Q: What density has been measured for LiBO2 (monoclinic)?
A: 2.18 g/cm³.

Q: What density has been measured for Be7O2F10?
A: 2.01 g/cm³.

Q: What density has been measured for Cu7GeS5I (cubic)?
A: 5.314 g/cm³.

Task: give the experimental result for Cr23C6 (Fm-3m, D8_4).
Answer: density 6.946 g/cm³

Task: give the experimental result for Ag (approximate specific gravity of mineral).
Answer: density 10.5 g/cm³

Task: give the experimental result for NpF6 (orthorhombic).
Answer: density 5 g/cm³

Task: give the experimental result for Mg1.76Fe0.24SiO4 (Pnma, olivine).
Answer: density 3.37 g/cm³

Task: give the experimental result for Ni (99.0% Ni, annealed).
Answer: density 8.85 g/cm³

Q: What density has been measured for AgBr (bromyrite)?
A: 6.3 g/cm³.

Task: give the experimental result for Mn (coarsely rounded value).
Answer: density 7 g/cm³

Q: What density has been measured for CdAl2S4 (Fd-3m, spinel, calculated from X-ray lattice parameter, high-pressure phase made at 4.5 GPa and 400 C)?
A: 3.65 g/cm³.

Q: What density has been measured for MnO2 (pyrolusite, 298 K)?
A: 5.03 g/cm³.